Values from experiment

[measured] SiO2 (at 99206 nm, quartz, in the basal plane, 298 K): refractive index = 2.1